Measured properties

Measurements on Co (P63/mmc, hcp) yield a work function of 5 eV.

Measurements on Au ((100) face) yield a work function of 5.47 eV.

By experiment, one obtains for Ta (Richardson work function from emission slope) a work function of 4.07 eV.

By experiment, one obtains for Ru (P63/mmc, polycrystal, hcp) a work function of 4.8 eV.

Measurements on Nb (bcc) yield a work function of 4.01 eV.

Measurements on In (polycrystal or average over low-index faces) yield a work function of 4.12 eV.

By experiment, one obtains for Be a work function of 4.98 eV.

Measurements on Pd (mean value over faces) yield a work function of 4.98 eV.

By experiment, one obtains for Tl (polycrystal, flagged as not well substantiated) a work function of 3.84 eV.

By experiment, one obtains for Au ((111) face, fcc) a work function of 5.26 eV.

By experiment, one obtains for K (polycrystal) a work function of 2.29 eV.

Measurements on Mo (Im-3m, (111) face, bcc) yield a work function of 4.18 eV.

Measurements on Nb ((111) face, bcc) yield a work function of 4.36 eV.

Measurements on Zn yield a work function of 4.28 eV.

By experiment, one obtains for Cu ((100) face, experimental) a work function of 4.6 eV.

Measurements on Cd (polycrystal) yield a work function of 4.07 eV.

Measurements on Mg yield a work function of 3.73 eV.

Measurements on LuB6 (film, coating on metal, extrapolated to 0 K from linear high-temperature fit) yield a work function of 3 eV.

Measurements on ZnO ((000-1) face, cleaved at 300 K) yield a work function of 4.95 eV.

Measurements on Gd yield a work function of 3.05 eV.

Measurements on Ir ((110) face, approximate, region around the (110) face) yield a work function of 5 eV.

Measurements on C (Fd-3m, diamond) yield a work function of 4.8 eV.

By experiment, one obtains for Cu ((111) face) a work function of 4.86 eV.